{"formula": "Ne (solid)", "source": "experimental", "cohesive energy [kcal/mol]": 0.47}
{"formula": "Zn (298 K)", "source": "experimental", "cohesive energy [kcal/mol]": 31}
{"formula": "KCl", "source": "experimental", "cohesive energy [kcal/mol]": 154.6}
{"formula": "Ho (sublimation enthalpy at 25 C, 298 K)", "source": "experimental", "cohesive energy [kcal/mol]": 71.9}
{"formula": "GeO2 (P42/mnm, rutile)", "source": "experimental", "cohesive energy [kcal/mol]": 340.9}
{"formula": "V (heat of atomisation)", "source": "experimental", "cohesive energy [kcal/mol]": 123}
{"formula": "Na (bcc, sublimation enthalpy)", "source": "experimental", "cohesive energy [kcal/mol]": 25.9}
{"formula": "Mo (298 K)", "source": "experimental", "cohesive energy [kcal/mol]": 160}
{"formula": "Ca (atomisation enthalpy at 298 K, 298 K)", "source": "experimental", "cohesive energy [kcal/mol]": 46}
{"formula": "Te (heat of vaporization to atoms)", "source": "experimental", "cohesive energy [kcal/mol]": 47.6}
{"formula": "Ir (Fm-3m, A1, heat of sublimation at 298 K, 298 K)", "source": "experimental", "cohesive energy [kcal/mol]": 160}
{"formula": "Sb (enthalpy of formation of gaseous atoms at 298 K, 298 K)", "source": "experimental", "cohesive energy [kcal/mol]": 63}
{"formula": "K (bcc, sublimation enthalpy)", "source": "experimental", "cohesive energy [kcal/mol]": 21.5}
{"formula": "Si (enthalpy of atomisation at 0 K, 0 K)", "source": "experimental", "cohesive energy [kcal/mol]": 112}
{"formula": "V (heat of sublimation, 298 K)", "source": "experimental", "cohesive energy [kcal/mol]": 122.9}
{"formula": "Te (heat of atomization at 25 C, 298 K)", "source": "experimental", "cohesive energy [kcal/mol]": 46.5}